Reported measurements

Li1.27Cr0.2Mn0.53O2 (R-3m, powder, α-NaFeO2 type) by measurement -> unit cell a = 2.864 Å, c = 14.264 Å